Values from experiment

Measurements on Er (P63/mmc, hcp, paramagnetic to c-axis modulated) yield a Néel temperature of 85 K.
By experiment, one obtains for Cr2O3 (R-3c, corundum) a Néel temperature of 312 K.